## PbTe (Te-rich p-type, charged Pb vacancy, for Pb)
Lab-measured results
vacancy migration energy: 0.62 eV

## AuCu3 (approximate value, from ordering kinetics at low temperatures)
Lab-measured results
vacancy migration energy: 0.9 eV

## KI (from doped material, for I)
Lab-measured results
vacancy migration energy: 1.29 eV

## Na (Im-3m, bcc)
Lab-measured results
vacancy migration energy: 0.03 eV

## KBr (for Br)
Lab-measured results
vacancy migration energy: 0.91 eV

## Pd (Fm-3m, fcc)
Lab-measured results
vacancy migration energy: 1.03 eV

## CsCl (for Cs)
Lab-measured results
vacancy migration energy: 0.6 eV

## NaI (vacancy bound to Ca2+ dopant, not free, for Na)
Lab-measured results
vacancy migration energy: 0.56 eV

## MgO (for Mg)
Lab-measured results
vacancy migration energy: 2.76 eV

## KCl (cation vacancy, migration enthalpy, for K)
Lab-measured results
vacancy migration energy: 0.79 eV

## KBr (anion vacancy, for Br)
Lab-measured results
vacancy migration energy: 0.95 eV

## KCl (anion vacancy, for Cl)
Lab-measured results
vacancy migration energy: 0.99 eV